Q: What linear thermal expansion coefficient has been measured for Ce?
A: 6.12 10⁻⁶/K.